By experiment, one obtains for C (graphite, 298 K) a standard entropy of 5.74 J/(mol K).
By experiment, one obtains for Bi2O3 (298.15 K) a standard entropy of 151.5 J/(mol K).
Measurements on Pd (298 K) yield a standard entropy of 37.71 J/(mol K).
Measurements on P (red, triclinic, 298.15 K) yield a standard entropy of 22.8 J/(mol K).
By experiment, one obtains for Fe(OH)3 (298.15 K) a standard entropy of 107 J/(mol K).
Measurements on Sn (gray, 298 K) yield a standard entropy of 44.14 J/(mol K).
By experiment, one obtains for Ca2Al2SiO7 (gehlenite, 298.15 K) a standard entropy of 201.25 J/(mol K).
Measurements on AgSCN yield a standard entropy of 130.96 J/(mol K).
Measurements on TiO2 (P42/mnm, rutile, 298 K) yield a standard entropy of 50.23 J/(mol K).
By experiment, one obtains for TiCl3 (α, 298 K) a standard entropy of 140 J/(mol K).
Measurements on SbCl3 yield a standard entropy of 184.2 J/(mol K).
By experiment, one obtains for NaF (cubic, 298 K) a standard entropy of 51.2 J/(mol K).
Measurements on Sb2Te3 (298 K) yield a standard entropy of 246.1 J/(mol K).
Measurements on H3PO4 (P21/c, 298 K) yield a standard entropy of 110.5 J/(mol K).
Measurements on BaCl2(H2O)2 (298 K) yield a standard entropy of 203 J/(mol K).
Measurements on BaCrO4 (Pnma, 298 K) yield a standard entropy of 158.6 J/(mol K).
Measurements on WOF4 (298 K) yield a standard entropy of 176 J/(mol K).
Measurements on UO2 (cubic, 298 K) yield a standard entropy of 77 J/(mol K).
By experiment, one obtains for SrHPO4 (298 K) a standard entropy of 121 J/(mol K).
Measurements on Te (298 K) yield a standard entropy of 50 J/(mol K).
Measurements on Ca10(PO4)6F2 (298.15 K) yield a standard entropy of 775.7 J/(mol K).
By experiment, one obtains for Li2CO3 (298 K) a standard entropy of 90.3 J/(mol K).
Measurements on BiI3 (trigonal) yield a standard entropy of 234 J/(mol K).
By experiment, one obtains for CoSe2 (298.15 K) a standard entropy of 97.2 J/(mol K).